Measured properties

In the laboratory, Ni0.762Al0.238 (Pm-3m, L1_2 (Cu3Au type), for Ni, 1193 to 1553 K) shows a diffusion prefactor D0 of 4.41 cm²/s.
In the laboratory, Fe0.96Sb0.04 (chemical diffusion, for Sb, 973 to 1223 K) shows a diffusion prefactor D0 of 0.0043 cm²/s.
In the laboratory, Cu2O (for Cu) shows a diffusion prefactor D0 of 0.043 cm²/s.
In the laboratory, W (3He, interstitial diffusion, for He, 90 to 110 K) shows a diffusion prefactor D0 of 0.0054 cm²/s.
According to lab measurements, Ge (for As, 873 to 1123 K) has a diffusion prefactor D0 of 6.3 cm²/s.
In the laboratory, Sn (for Cd, in the basal plane, 463 to 498 K) shows a diffusion prefactor D0 of 130 cm²/s.
According to lab measurements, SiO2 (amorphous, vitreous silica, 22Na tracer, Infrasil fused quartz, for Na, 523 to 846 K) has a diffusion prefactor D0 of 0.398 cm²/s.
In the laboratory, U (polycrystal, γ, for Cr, 1070 to 1311 K) shows a diffusion prefactor D0 of 0.00547 cm²/s.
In the laboratory, TiO2 (for O) shows a diffusion prefactor D0 of 1.6 cm²/s.
In the laboratory, Pb (for Pb) shows a diffusion prefactor D0 of 0.281 cm²/s.
According to lab measurements, Ta (for O, 973 to 1673 K) has a diffusion prefactor D0 of 0.015 cm²/s.
In the laboratory, CdS (for Cu, 293 to 473 K) shows a diffusion prefactor D0 of 8e-05 cm²/s.
In the laboratory, SiO2 (β-tridymite, 18O tracer, in 0.21 at oxygen, for O, 1343 to 1553 K) shows a diffusion prefactor D0 of 1.1e-09 cm²/s.
According to lab measurements, CdTe (for O, 473 to 923 K) has a diffusion prefactor D0 of 5.6e-09 cm²/s.
According to lab measurements, Ni (chemical diffusion, 0-5 at% W, for W, 1373 to 1573 K) has a diffusion prefactor D0 of 0.86 cm²/s.
In the laboratory, GaP (F-43m, zinc blende, diffusion from gaseous phase, for Zn, 973 to 1573 K) shows a diffusion prefactor D0 of 1 cm²/s.
In the laboratory, InSb (low concentration limit, for Hg) shows a diffusion prefactor D0 of 4e-06 cm²/s.
According to lab measurements, KI (Fm-3m, NaCl structure, for I, 703 to 963 K) has a diffusion prefactor D0 of 0.0012 cm²/s.
In the laboratory, Fe0.725Co0.275 (for Co, 1333 to 1583 K) shows a diffusion prefactor D0 of 0.0136 cm²/s.
In the laboratory, NbC0.97 (for C, 2473 to 3073 K) shows a diffusion prefactor D0 of 0.5 cm²/s.
In the laboratory, Ni0.802Co0.198 (60Co tracer, for Co, 853 to 1253 K) shows a diffusion prefactor D0 of 0.22 cm²/s.
According to lab measurements, Cu (for Ag, 728 to 1337 K) has a diffusion prefactor D0 of 0.61 cm²/s.
According to lab measurements, Y (polycrystal, α, for Fe, 1173 to 1603 K) has a diffusion prefactor D0 of 0.018 cm²/s.
According to lab measurements, Ta (Im-3m, bcc, for Ta) has a diffusion prefactor D0 of 0.21 cm²/s.